{"formula": "BaH4TeO6 (vs 125I/Cu source, for Te, 80 K)", "source": "measured", "isomer shift [mm/s]": -0.87}